The valence and conduction bands of CsInSe₂ are separated by approximately 2.81 eV.

How wide is the bandgap in Cs₂Ag₂SnS₄? It's around 2.72 eV.